Values from experiment

[measured] S (orthorhombic, 293 K): density = 2.09 g/cm³
[measured] Ca5(SiO4)2(SO4) (orthorhombic): density = 2.95 g/cm³